According to lab measurements, SrFe1.75Rh0.25As2 has a superconducting temperature of 22 K.
According to lab measurements, U (β) has a superconducting temperature of 0.8 K.
In the laboratory, YBa2Cu3O7 (orthorhombic 123) shows a superconducting temperature of 92 K.
In the laboratory, HgBa2Ca2Cu3O8 (film, Hg-1223, approximate, sol-gel film on (100) yttria-stabilised zirconia) shows a superconducting temperature of 135 K.
According to lab measurements, BCMo2 has a superconducting temperature of 7.1 K.
According to lab measurements, HgBa2Ca3Cu4O10 (Hg-1234, near-optimal doping, oxygen content 10+delta) has a superconducting temperature of 130 K.
According to lab measurements, Tl2Mo6Se6 (gamma-batch samples, approximate) has a superconducting temperature of 6.5 K.
In the laboratory, Tl2Ba2CaCu2O8 (film, Tl-2212, spray pyrolysed film) shows a superconducting temperature of 102 K.
According to lab measurements, Tl0.8Bi0.2Sr2Ca2Cu3O9 (P4/mmm, Tl-1223, zero resistivity) has a superconducting temperature of 113 K.
According to lab measurements, HfMoNbTiZr (bulk transition, as-cast, arc-melted) has a superconducting temperature of 4.1 K.
According to lab measurements, HgBa2Ca2Cu3O8 (Hg-1223, optimally doped, oxygen excess delta) has a superconducting temperature of 134 K.
According to lab measurements, Nb3Al (highest reported) has a superconducting temperature of 18.7 K.
According to lab measurements, RhZr2 (I4/mcm, C16) has a superconducting temperature of 11.1 K.
According to lab measurements, Hf0.14Re0.86 (A12) has a superconducting temperature of 5.86 K.
According to lab measurements, Bi2Pb0.3Sr2Ca2Cu2Co1O10.1592 (ceramic, Bi-2223, nominal composition, sample also contains Bi-2212) has a superconducting temperature of 108 K.
In the laboratory, B4LuRh4 (B4CeCo4 type) shows a superconducting temperature of 11.7 K.
According to lab measurements, Tl2Sr2CaCu2O8 (onset) has a superconducting temperature of 61 K.
According to lab measurements, Er1.2Mo6Se8 (Chevrel) has a superconducting temperature of 6.2 K.
In the laboratory, Tl1.47Ba1.8La0.2CuO5.33 (polycrystal, after O2 annealing) shows a superconducting temperature of 36 K.
According to lab measurements, Tl2Ba2CuO6 (2201, maximum on reducing oxygen content, z about 6) has a superconducting temperature of 87 K.
According to lab measurements, LaMo6Se8 has a superconducting temperature of 11.3 K.
In the laboratory, Al (Fm-3m, fcc) shows a superconducting temperature of 1.14 K.
According to lab measurements, TaC (Fm-3m, NaCl type) has a superconducting temperature of 9.4 K.
According to lab measurements, La (Fm-3m, β, A1) has a superconducting temperature of 6 K.